Reported measurements

| formula | band gap [eV], experimental |
|---|---|
| GaP0.5As0.5 | 2.05 |
| AlSb (F-43m, zincblende, indirect, X minimum, 300 K) | 1.62 |
| C (Fd-3m, diamond, indirect, 300 K) | 5.46 |
| CdSnP2 (I-42d, direct, A transition, photoluminescence, 77 K) | 1.23 |
| ZnO (direct, from optical data) | 3.4 |
| C (diamond, 300 K) | 5.5 |
| LaOCuS (P4/nmm, ZrCuSiAs type, direct) | 3.1 |
| PbI2 (film, polycrystalline) | 2.3 |
| Ga0.25In0.75As0.5P0.5 | 0.95 |
| GaSe (approximate value) | 2.0 |
| SiC (F-43m, 3C, 4.2 K) | 2.4 |
| BaS (Fm-3m, rock salt, indirect) | 3.78 |